MnNi3 (Pm-3m, Cu3Au(L1_2) type, ordered, extrapolated to 0 K, highest reported value, 0 K) was studied experimentally, and its saturation moment per atom equals 1.1 μB.
NdFe10V2 was studied experimentally, and its saturation moment per atom equals 1.42 μB.
As measured, MnCoGeB0.05 (P63/mmc, Ni2In type) is found to have a saturation moment per atom of 0.911 μB.
As measured, Tb (α′, along b, 0 K) is found to have a saturation moment per atom of 9.34 μB.
As measured, Ni (given as unpaired electrons per atom) is found to have a saturation moment per atom of 0.6 μB.
As measured, Ni (lowest temperature) is found to have a saturation moment per atom of 0.6 μB.
As measured, Fe90N10 (α', 0 K) is found to have a saturation moment per atom of 2.23 μB.
Pr2Co11Fe6 (293 K) was studied experimentally, and its saturation moment per atom equals 1.79 μB.
As measured, Fe80B20 (amorphous, 4.2 K) is found to have a saturation moment per atom of 1.59 μB.
DyOs2 (P63/mmc, C14) was studied experimentally, and its saturation moment per atom equals 2.24 μB.
As measured, CoMnO3 (extrapolated to 0 K and infinite field, 0 K) is found to have a saturation moment per atom of 0.144 μB.
MnSb (0 K) was studied experimentally, and its saturation moment per atom equals 1.75 μB.